In the laboratory, Te (at 10600 nm, trigonal, d11) shows a second-harmonic coefficient of 712 pm/V.

According to lab measurements, Gd2(MoO4)3 (at 1060 nm, orthorhombic, d33) has a second-harmonic coefficient of -0.035 pm/V.

According to lab measurements, PbNb4O11 (at 1064.2 nm, d24) has a second-harmonic coefficient of 6.2 pm/V.

In the laboratory, Ba2NaNb5O15 (d31) shows a second-harmonic coefficient of -15 pm/V.

According to lab measurements, BaB2O4 (at 1064 nm, d22) has a second-harmonic coefficient of 2.3 pm/V.

In the laboratory, Te (at 10600 nm, d11) shows a second-harmonic coefficient of 670 pm/V.

In the laboratory, LiGaO2 (d31) shows a second-harmonic coefficient of 0.066 pm/V.

In the laboratory, LiNbO3 (at 1064 nm, d31, absolute value, doped 5 mol% MgO) shows a second-harmonic coefficient of 4.4 pm/V.

According to lab measurements, ZnGeP2 (at 10600 nm, d36) has a second-harmonic coefficient of 75 pm/V.

According to lab measurements, ZnTe (at 1058 nm, cubic, d14) has a second-harmonic coefficient of 83 pm/V.

According to lab measurements, K2H(IO3)2Cl (at 1064 nm, d33, relative to LiIO3 d33) has a second-harmonic coefficient of 4.5 pm/V.

In the laboratory, LiNbO3 (d31) shows a second-harmonic coefficient of -5.4 pm/V.

According to lab measurements, Zn3AgInS5 (at 1064 nm, hexagonal, d33, magnitude, sign undetermined) has a second-harmonic coefficient of 16 pm/V.

In the laboratory, Ba2NaNb5O15 (d24) shows a second-harmonic coefficient of 12 pm/V.

In the laboratory, AgGaS2 (I-42d, at 10600 nm, chalcopyrite, d36) shows a second-harmonic coefficient of 11 pm/V.

According to lab measurements, HIO3 (at 1064 nm, α, d14, measured relative to d11 of SiO2) has a second-harmonic coefficient of 6 pm/V.